- PbMoO4 (at 670.8 nm, wulfenite, in the basal plane, 298 K): refractive index (experimental) 2.4
- KMgCl3(H2O)6 (Pnna, at 589 nm, carnallite, least principal value): refractive index (experimental) 1.5
- KI (long-wavelength limit, n infinity): refractive index (experimental) 1.6
- BeI2 (at 589 nm, tetragonal): refractive index (experimental) 2
- BaCl2 (monoclinic, anisotropic crystal): refractive index (experimental) 1.7
- Cu (at 633 nm): refractive index (experimental) 0.15
- InPO4 (orthorhombic, middle principal value): refractive index (experimental) 1.6
- Fe2TiO5 (at 671 nm, pseudobrookite, greatest principal value): refractive index (experimental) 2.4
- P2O5 (at 589 nm, least principal value): refractive index (experimental) 1.5
- AgAsS2 (at 589 nm, biaxial form, middle principal value): refractive index (experimental) 2.6
- Si (at wavelength near the band-gap wavelength, 298 K): refractive index (experimental) 3.5
- K2Pb4Si8O21 (at 589 nm, least principal value): refractive index (experimental) 1.7
- Mn44Zn6Mg4Fe2(AsO3)4(AsO4)6(SiO4)12(OH)36 (P6322, at 589 nm, kraisslite, in the basal plane): refractive index (experimental) 1.8
- Ca(VO)Si4O10(H2O)4 (Pnma, at 589 nm, cavansite, sample from India, greatest principal value): refractive index (experimental) 1.6
- CuGaSe2 (at 6000 nm, in the basal plane): refractive index (experimental) 2.7
- Cs2Cu(SO4)2(H2O)6 (at 671 nm, middle principal value): refractive index (experimental) 1.5
- Na3AlF6 (film, at 550 nm, evaporated): refractive index (experimental) 1.4
- Yb3Al5O12 (Ia-3d, at 1060 nm, garnet): refractive index (experimental) 1.8
- MoSe2: refractive index (experimental) 4.2
- Rb2BeF4: refractive index (experimental) 1.4
- GaN (hexagonal, at band gap photon energy): refractive index (experimental) 2.7
- MnCO3 (R-3c, at 589 nm, rhodochrosite, natural crystal, about 91 mol% MnCO3 with Fe, Mg, Ca, along c): refractive index (experimental) 1.6
- ZnS (F-43m, at 1529.6 nm, sphalerite): refractive index (experimental) 2.3
- RbBr (Fm-3m, at 656 nm, rock-salt): refractive index (experimental) 1.5